CdSnO3 has a wider bandgap (3.0 eV) than Ca5Mg4(VO4)6 (2.59 eV).